Experimental results

Q: What melting point has been measured for Ti (lower-purity metal)?
A: 1680 °C.

Task: give the experimental result for TiB2 (bulk).
Answer: melting point 3220 °C

Q: What melting point has been measured for Fe(NO3)3(H2O)9 (monoclinic)?
A: 47 °C.

Task: give the experimental result for PdPb (incongruent, peritectic).
Answer: melting point 495 °C

Q: What melting point has been measured for Nb5Si3 (congruent)?
A: 2480 °C.

Q: What melting point has been measured for Na2WO4 (rhombic)?
A: 698 °C.

Task: give the experimental result for BiCl3.
Answer: melting point 232 °C

Q: What melting point has been measured for PuF4?
A: 1030 °C.

Q: What melting point has been measured for HfSi?
A: 2100 °C.

Task: give the experimental result for SiF3Cl.
Answer: melting point -142 °C

Task: give the experimental result for TiC (approximate value).
Answer: melting point 3000 °C

Task: give the experimental result for Xe2F3AsF6.
Answer: melting point 99 °C